Experimental results

[experimental] In2Se3 (α (rhombohedral), hexagonal axes): unit cell = a = 4.03 Å, c = 28.76 Å
[experimental] Ni(OH)2 (P-3m1, powder, deuterated, Ni(OD)2): unit cell = a = 3.13 Å, c = 4.59 Å
[experimental] BaY2F8 (powder): unit cell = a = 6.98 Å, b = 10.51 Å, c = 4.26 Å
[experimental] NdCu3Fe4O12 (Im-3, cubic AA'3B4O12-type perovskite): unit cell = a = 7.35 Å